It takes 1.5 eV to lift an electron across the band gap of Tl₄SnSe₄.

Tl₂GeSe₃ possesses a band gap of 1.7 eV.